Values from experiment

[experimental] As: resistivity = 25.6 μΩ cm
[experimental] UN (300 K): resistivity = 146 μΩ cm
[experimental] Pb (face-centered cubic, 293 K): resistivity = 20.65 μΩ cm
[experimental] Li (bcc, 293 K): resistivity = 9.28 μΩ cm